Measured properties

CoGa2S4 (F-43m, γ) by measurement -> unit cell a = 5.221 Å